composition	cohesive energy (measured) [kJ/mol]
V (heat of atomization)	514.2
Sb (atomisation enthalpy)	262
Pd (enthalpy of formation of gas at 298 K, 298 K)	378.2
Cu (atomization enthalpy of standard state, 298 K)	337.6
V (enthalpy of sublimation)	516
Sm (atomisation enthalpy at 298 K, from standard state, 298 K)	206.7
Se (standard enthalpy of atomisation)	227.2
Gd (heat of sublimation at 298 K, 298 K)	397.5
Pt (standard enthalpy of atomisation)	565.3
Na (atomization enthalpy at 0 K, 0 K)	108
C (graphite)	713
S (atomization enthalpy at 298 K, not 0 K, 298 K)	277.17
Hf (enthalpy of atomization)	621
S (atomisation enthalpy at 298 K, 298 K)	276.98
C (approximate sublimation heat, diamond and graphite not distinguished)	711
Ne (Fm-3m, fcc, extrapolated to 0 K)	1.88
Mg (sublimation enthalpy)	151
C (Fd-3m, diamond, 0 K)	708.5
Mn (atomisation enthalpy at 298 K from standard-state element, 298 K)	283.3
Mg (standard enthalpy of sublimation)	150
C (P63/mmc, graphite, 0 K)	711
B (standard enthalpy of atomization at 298 K, 298 K)	582
Kr (solid)	10.84
Na (heat of sublimation at 25 C, 298 K)	108.9
Be (enthalpy of atomisation at 298 K, 298 K)	327.26
K (sublimation enthalpy)	89.9
Os (P63/mmc, hcp, enthalpy of atomisation at 298 K, 298.15 K)	791
Mn (enthalpy of atomization at room temperature, 298 K)	283
W (enthalpy of atomisation at 298 K, 298 K)	856.9
Hf (standard enthalpy of atomization)	618
Tm (standard enthalpy of atomization, 298 K)	232.2
K (enthalpy of atomisation at 298 K, not 0 K, 298 K)	89.62